Laboratory data

As measured, Fe26Ni6Ti64H100 (Fd-3m, NiTi2 type) is found to have a unit cell of a = 12.012 Å.
As measured, Fe1.2Mo6Se8 (triclinic) is found to have a unit cell of a = 6.8 Å, b = 6.66 Å, c = 6.66 Å.
K2Te (Fm-3m, antifluorite) was studied experimentally, and its unit cell equals a = 8.168 Å.
Na3(H3O)((UO2)(SeO3)2)2(H2O) was studied experimentally, and its unit cell equals a = 9.543 Å, b = 9.602 Å, c = 11.742 Å.
As measured, DyCr4Al8 (I4/mmm, CeMn4Al8 type) is found to have a unit cell of a = 8.87 Å.
Pb23Sb25S60Cl (dadsonite, triclinic cell) was studied experimentally, and its unit cell equals a = 8.28 Å.
As measured, Ba0.5Dy0.5CoO3 (powder, orthorhombic, nominal oxygen content) is found to have a unit cell of a = 5.34 Å, b = 5.44 Å, c = 7.35 Å.
InGaCoO4 (R-3m, (1,1)-type) was studied experimentally, and its unit cell equals c = 25.93 Å.
As measured, Cu2Cd3S2I4 (hexagonal) is found to have a unit cell of a = 4.247 Å, c = 6.952 Å.
As measured, TiO2 (I41/amd, powder, anatase, Tb-doped, mixed with rutile) is found to have a unit cell of a = 3.783 Å, c = 9.522 Å.
As measured, AuPb2BiTe2S3 (buckhornite, orthorhombic) is found to have a unit cell of c = 9.331 Å.
As measured, Ge3Ni3Sm (I4/mmm) is found to have a unit cell of a = 4.066 Å, c = 25.137 Å.
La0.7Ca0.15Sr0.15MnO3 (R-3c, polycrystal, rhombohedral perovskite, 298 K) was studied experimentally, and its unit cell equals a = 5.487 Å.
As measured, Ir (Fm-3m, fcc) is found to have a unit cell of a = 3.823 Å.
As measured, SrO2 (I4/mmm, C11 type) is found to have a unit cell of a = 3.56 Å, c = 6.56 Å.
U (α, 298.15 K) was studied experimentally, and its unit cell equals a = 2.858 Å, b = 5.876 Å, c = 4.955 Å.
Ga2S3 (P63mc, β, wurtzite type, disordered) was studied experimentally, and its unit cell equals a = 3.685 Å.
As measured, Li2Eu5O8 (β, A2_1am setting) is found to have a unit cell of a = 13.152 Å, b = 17.137 Å, c = 3.545 Å.
As measured, La0.92Sr0.08Ga0.92Ti0.08O3 (R-3c, powder, rhombohedral perovskite, R-3c, 303 K) is found to have a unit cell of a = 5.524 Å, c = 13.371 Å.
As measured, ZnLa6Ge2S14 (hexagonal) is found to have a unit cell of a = 10.345 Å.
Ca0.91Th0.09F2.18 (Fm-3m, fluorite type) was studied experimentally, and its unit cell equals a = 5.54 Å.
Ni3(AsO4)2(H2O)8 (annabergite) was studied experimentally, and its unit cell equals a = 10.142 Å, b = 13.311 Å, c = 4.707 Å.
Cu5Se4 (athabascaite, orthorhombic) was studied experimentally, and its unit cell equals a = 8.227 Å, b = 11.982 Å, c = 6.441 Å.
As measured, SiC (P63mc, hexagonal, Mod. III) is found to have a unit cell of a = 3.095 Å, c = 10.09 Å.
As measured, Rb2O2 is found to have a unit cell of a = 4.201 Å, b = 7.075 Å, c = 5.983 Å.
As measured, Na2ZrSi3O9(H2O)2 (gaidonnayite) is found to have a unit cell of a = 11.74 Å, b = 12.97 Å, c = 6.73 Å.
AlTaO4 (P42/mnm, powder, rutile type) was studied experimentally, and its unit cell equals a = 4.568 Å, c = 2.964 Å.
PrMn2Si2 (I4/mmm, powder, ThCr2Si2 type, 293 K) was studied experimentally, and its unit cell equals a = 4.03 Å, c = 10.559 Å.
MnZrF6 (Fm-3m, powder, cubic, ordered ReO3 type) was studied experimentally, and its unit cell equals a = 8.162 Å.
As measured, CuNCS (R3m, β, 3R) is found to have a unit cell of a = 3.856 Å, c = 16.453 Å.
Ca (fcc) was studied experimentally, and its unit cell equals a = 5.58 Å.
As measured, NaAlSi2O6 (jadeite (clinopyroxene)) is found to have a unit cell of a = 9.423 Å, b = 8.564 Å, c = 5.223 Å.